When Fe4N (ordered face-centred) is measured, the Curie temperature is 490 °C. When Mn28Zn19Fe106O206 (ceramic, hot-pressed) is measured, the Curie temperature is 150 °C. Researchers measured Li0.5Fe2.5O4 (spinel) and found that its Curie temperature is 635 °C. Researchers measured Mg0.95Mn0.19Ni0.1Ti0.1Fe1.66O4 (ceramic) and found that its Curie temperature is 291 °C. When Fe9S10 (hexagonal pyrrhotite, ferrimagnetic only between gamma-transition and Curie point) is measured, the Curie temperature is 270 °C. When Ni79.5Mo2.5Fe18.0 is measured, the Curie temperature is 460 °C. Researchers measured Mn0.5Zn0.5Fe2O4 and found that its Curie temperature is 180 °C. Researchers measured Fe0.661Ni0.339 (fcc, approximate) and found that its Curie temperature is 200 °C. Researchers measured Gd (99.3% pure) and found that its Curie temperature is 16 °C. Researchers measured Fe0.76Al0.24 (13 Al : 87 Fe, taken as weight percent) and found that its Curie temperature is 500 °C. Researchers measured ZnFe2O4 (spinel, rapidly quenched; otherwise nonmagnetic) and found that its Curie temperature is 60 °C. When Fe (α, bcc, ferrite, dilute carbon in solution) is measured, the Curie temperature is 770 °C. When Fe14Pr2B (polycrystal, tetragonal Fe14R2B, main phase in crystallized melt-spun Fe77R15B8 ribbon) is measured, the Curie temperature is 296 °C. When La0.65Sr0.35MnO3 (powder, perovskite) is measured, the Curie temperature is 100 °C. When MnAlGe (bulk) is measured, the Curie temperature is 245 °C. Researchers measured Ni49.2Mn29.6Ga21.9 and found that its Curie temperature is 94 °C. Researchers measured Mn0.9Cr0.1Bi (film, approximate) and found that its Curie temperature is 255 °C. When CuFe2O4 is measured, the Curie temperature is 420 °C. Researchers measured Fe (0.05% impurities) and found that its Curie temperature is 770 °C. Researchers measured Fe0.656Ni0.332Mo0.012 (approximate) and found that its Curie temperature is 160 °C. Researchers measured MnFe2O4 (jacobsite) and found that its Curie temperature is 310 °C. When Fe2.75Ti0.25O4 (Fd-3m, inverse spinel) is measured, the Curie temperature is 468 °C. Researchers measured MnSb (P63/mmc, film, NiAs type, laser-quenched sputtered film, strained) and found that its Curie temperature is 275 °C. When Fe3O4 (magnetite) is measured, the Curie temperature is 590 °C. When Y1.88Eu0.20Ca0.92Fe4.08Ge0.92O12 (Ia-3d, film, garnet, nominal composition, LPE film) is measured, the Curie temperature is 195 °C. Researchers measured MnB and found that its Curie temperature is 260 °C. When Sm0.8Zr0.2(Fe0.75Co0.25)11.4Ti0.6 (I4/mmm, ThMn12 type, annealed at 1050 C and rapidly cooled) is measured, the Curie temperature is 600 °C. When Fe2O3 (haematite, α, weak ferromagnetism of nearly compensated sublattices) is measured, the Curie temperature is 675 °C. When MnAu4 (ordered face-centred tetragonal) is measured, the Curie temperature is 100 °C. When Fe0.942Si0.058 is measured, the Curie temperature is 757 °C. When Fe3O4 is measured, the Curie temperature is 570 °C. When Bi5Ti3Fe0.5Ni0.5O15 (ceramic, Aurivillius) is measured, the Curie temperature is 450 °C.